Reported measurements

As measured, Na0.43Ca0.57Al1.57Si2.43O8 (plagioclase (labradorite), radio frequency) is found to have a static permittivity of 6.61.
(Pb0.30Ca0.70)(Ca0.33Nb0.67)O3 (ceramic, perovskite, microwave frequency, over 94% dense) was studied experimentally, and its static permittivity equals 47.05.
As measured, BaTiO3 (ceramic, poled, clamped (constant strain), perpendicular to poling axis) is found to have a static permittivity of 1260.
As measured, Pb0.16La0.56Mg0.5W0.5O3 (perovskite, A-site vacancy ordered, at microwave frequency) is found to have a static permittivity of 29.
As measured, Bi0.5Na0.5TiO3 (ceramic, 298 K) is found to have a static permittivity of 240.
As measured, BaTiO3 (ceramic, at 1 kHz, fine-grained, conventionally sintered) is found to have a static permittivity of 3162.
As measured, Bi0.5Pb0.5Sc0.5Ti0.5O3 (film, rhombohedral perovskite, (001) epitaxial film, 1 um thick, tan d 0.09, 298 K) is found to have a static permittivity of 800.
KAl3Si3O10(OH)2 (muscovite, at 1 MHz) was studied experimentally, and its static permittivity equals 7.6.